Reported measurements

Researchers measured Tl2Ba2CuO6 (tetragonal, 2201) and found that its superconducting temperature is 90 K.
Researchers measured Nb0.67PbS3 (tetragonal) and found that its superconducting temperature is 2 K.
Researchers measured (Gd0.667Ce0.333)4(La0.334Ba0.333Sr0.333)4Cu6O18.8 and found that its superconducting temperature is 38 K.
Researchers measured Tl1.7Ba2Ca1.06Cu2.32O8 (I4/mmm, tetragonal Tl-2212) and found that its superconducting temperature is 108 K.
Researchers measured YBa2Cu2.6Fe0.4O7 and found that its superconducting temperature is 31 K.
Researchers measured In and found that its superconducting temperature is 3.39 K.
When YBa2Cu3O7 (oxygen content 7-δ) is measured, the superconducting temperature is 95 K.
When K1.5Rb1.5C60 is measured, the superconducting temperature is 22.2 K.